Reported measurements

| composition | Vickers hardness [GPa], measured |
|---|---|
| CaB6 (cubic) | 27 |